| composition | elastic constant C44 [GPa], experimental |
|---|---|
| MgSiO3 (perovskite) | 200 |
| KAl(SeO4)2(H2O)12 (alum) | 7.75 |